Values from experiment

compound, source, static permittivity
Ta2O5 (capacitor dielectric), measured, 25
"TiO2 (P42/mnm, powder, rutile, average over crystal directions)", measured, 114
"CaLa3NdTi4O15 (ceramic, microwave frequency)", measured, 43.1
"Al2O3 (R-3c, ceramic, α, 99.9% pure, 3.99 g/cm3, at 1 kHz, 298 K)", measured, 10.1
"SrTiO3 (ceramic, at 1 MHz, 253 K)", measured, 300
"(Bi1.5Zn0.5)(Zn0.5Nb1.5)O7 (Fd-3m, film, cubic pyrochlore, sol-gel film fired at 650 °C)", measured, 110
"LiNbO3 (unclamped, along c)", measured, 30
"Bi2Zn0.6667Nb1.3333O7 (film, cubic, polycrystalline film fired at 650 °C)", measured, 100
"Pb0.87La0.13(Zr0.7Ti0.3)0.9675O3 (ceramic, fired at 1350 C, after 4 kV/mm DC treatment, 298 K)", measured, 2407
"NaNO2 (orthorhombic, along a, 298 K)", measured, 7.5
"S (orthorhombic, at 170 Hz, along a)", measured, 3.65
"Pb(Mg0.3333Nb0.6667)O3 (approximate value, 298 K)", measured, 13000